[lab-measured] Co0.70Ni0.30Al (Curie-Weiss fit with temperature-independent term): Curie-Weiss temperature = -180 K
[lab-measured] MnAs (P63/mmc, NiAs type, approximate, from high-temperature NiAs-type region above 398 K): Curie-Weiss temperature = 270 K
[lab-measured] EuS0.9948Br0.0052 (Fm-3m, rock-salt): Curie-Weiss temperature = 38 K
[lab-measured] Co1.8Zn0.2TiO4 (Fd-3m, ceramic, spinel, Curie-Weiss fit 77 to 300 K): Curie-Weiss temperature = -104 K
[lab-measured] Fe2(SO4)3 (fit to data above 0 C): Curie-Weiss temperature = -79.5 K
[lab-measured] AmFe2 (Fd-3m, cubic Laves phase (MgCu2 type)): Curie-Weiss temperature = 630 K
[lab-measured] CsCrCl3(H2O)2: Curie-Weiss temperature = -24 K
[lab-measured] Co2MnSn: Curie-Weiss temperature = 870 K
[lab-measured] N2H6FeF5 (powder, Curie-Weiss fit above 320 K): Curie-Weiss temperature = -150 K
[lab-measured] (Ba0.98Sr0.02)4Ir3O10 (along a): Curie-Weiss temperature = -130 K
[lab-measured] NdRu4As12 (Im-3, filled skutterudite): Curie-Weiss temperature = -37 K
[lab-measured] PrNi2Si2: Curie-Weiss temperature = -6 K
[lab-measured] CoF2 (powder): Curie-Weiss temperature = -52.7 K
[lab-measured] CrSe (P63/mmc, polycrystal, NiAs type): Curie-Weiss temperature = -185 K
[lab-measured] CoSO4: Curie-Weiss temperature = -29.9 K
[lab-measured] UAl2 (approximate, high-temperature Curie-Weiss fit with constant term, for U): Curie-Weiss temperature = -230 K
[lab-measured] CrVF5: Curie-Weiss temperature = -51 K
[lab-measured] UPt3 (high-temperature Curie-Weiss fit, along c): Curie-Weiss temperature = -170 K
[lab-measured] Fe0.8141Si0.1859 (bcc): Curie-Weiss temperature = 976 K
[lab-measured] Pr (α, fit 78-480 K): Curie-Weiss temperature = -21 K
[lab-measured] Sn2Mn2O7 (monoclinic): Curie-Weiss temperature = 35.97 K
[lab-measured] VBr2: Curie-Weiss temperature = -335 K
[lab-measured] NH4FeCl3 (fit below 80 K): Curie-Weiss temperature = -2.5 K
[lab-measured] Tm (hexagonal, in the basal plane): Curie-Weiss temperature = -17 K
[lab-measured] TbCo2Si2 (I4/mmm, powder, ThCr2Si2 type): Curie-Weiss temperature = -18 K
[lab-measured] Pd (fitted above 1000 K): Curie-Weiss temperature = -578 K
[lab-measured] CsMn0.5Co0.5F3 (from perpendicular susceptibility, in the basal plane): Curie-Weiss temperature = -110 K
[lab-measured] GdScO3 (approximate, Curie-Weiss fit 1.2-80 K): Curie-Weiss temperature = -6 K
[lab-measured] UHg2 (P6/mmm, AlB2 type): Curie-Weiss temperature = -200 K
[lab-measured] MnCl2 (Curie-Weiss fit, 90 to 600 K): Curie-Weiss temperature = -4 K
[lab-measured] Co(CN)2: Curie-Weiss temperature = -9 K
[lab-measured] Mn0.58Rh0.42: Curie-Weiss temperature = 325 K